Experimental results

formula	magnetic order (measured)
TbRh4B4 (P42/nmc, CeCo4B4 type)	ferromagnetic
Er (below 20 K, c-axis ferromagnetic component with helical in-plane component)	ferromagnetic
KNi0.5Mn0.5F3 (nominal composition)	antiferromagnetic
Tm (antiphase domain structure)	ferrimagnetic